| composition | unit cell, lab-measured |
|---|---|
| PrGa2 (P6/mmm, powder, AlB2 type) | a = 4.284 Å, c = 4.284 Å |
| Pd3In7 (Im-3m, powder, Ru3Sn7 type, grown from In flux) | a = 9.428 Å |